Reported measurements

Experiments find that Li0.12Na0.88Ta0.4Nb0.6O3 (ceramic, conventional ceramic) has a Young's modulus of 105.8 GPa.
Experiment gives CdS a Young's modulus of 45 GPa.
Experiments find that Al2O3 (ceramic, engineering ceramic, density 3.8 g/cm3) has a Young's modulus of 407 GPa.
Experiments find that Si3N4 (ceramic, hot pressed, open porosity below 0.5%) has a Young's modulus of 300 GPa.
Experiments find that Ca5(PO4)3Cl (chlorapatite, synthetic) has a Young's modulus of 94.3 GPa.
Experiments find that Co0.4989Al0.5011 (Pm-3m, B2, 638 K) has a Young's modulus of 270 GPa.
Experiment gives Si3N4 (ceramic, hot isostatically pressed) a Young's modulus of 298 GPa.
Experiments find that Si3N4 (ceramic, β) has a Young's modulus of 300 GPa.
Experiment gives Cr (polycrystal, electrolytic, 673 K) a Young's modulus of 227 GPa.
Experiments find that Fe0.728Ga0.272 (along [110]) has a Young's modulus of 68 GPa.
Experiment gives C (Fd-3m, diamond) a Young's modulus of 1171 GPa.
Experiment gives C (graphite, highly oriented pyrolytic graphite, along c) a Young's modulus of 36 GPa.
Experiments find that Bi6Cu2Se3.2Br0.8O6 (polycrystal) has a Young's modulus of 54.8 GPa.
Experiments find that Si3N4 (β, along a) has a Young's modulus of 280 GPa.
Experiment gives Mo2C ((2-1-10) face, cph (L'_3), average on plane, accurate to about 10%) a Young's modulus of 385.4 GPa.
Experiment gives Al2O3 (ceramic, 99.5% purity) a Young's modulus of 400 GPa.
Experiment gives SiO2 (amorphous, film, wet thermal oxide, 425 nm thick) a Young's modulus of 57 GPa.
Experiment gives W (373 K) a Young's modulus of 407 GPa.
Experiments find that Ge (along [001], 300 K) has a Young's modulus of 102.9 GPa.
Experiment gives Zr0.83Ce0.17O2 (P42/nmc, ceramic, tetragonal, 99.9% dense) a Young's modulus of 193.43 GPa.
Experiment gives SiC (ceramic, fully dense) a Young's modulus of 440 GPa.
Experiments find that Si3N4 (whisker, along whisker axis, approximate) has a Young's modulus of 379 GPa.
Experiments find that Ni (polycrystal, soft-annealed commercially pure nickel) has a Young's modulus of 186.33 GPa.
Experiments find that (ZrO2)0.97(Y2O3)0.03 (ceramic, tetragonal, hot isostatically pressed) has a Young's modulus of 205 GPa.
Experiments find that Cu0.706Zn0.294 (polycrystal, nominal 70Cu-30Zn brass, taken as weight percent, approximate, 298 K) has a Young's modulus of 100 GPa.
Experiment gives SiC (ceramic, commercial armor grade SiC-N) a Young's modulus of 460 GPa.
Experiment gives U a Young's modulus of 184 GPa.
Experiment gives B4C (polycrystal, fibre) a Young's modulus of 494 GPa.
Experiment gives Ti a Young's modulus of 102 GPa.
Experiment gives Si3N4 (ceramic, hot-pressed engineering ceramic) a Young's modulus of 290 GPa.
Experiment gives Ni (Fm-3m, fcc, in tension) a Young's modulus of 207 GPa.
Experiments find that Ta (polycrystal, mill sheet, listed in cold-worked row) has a Young's modulus of 186 GPa.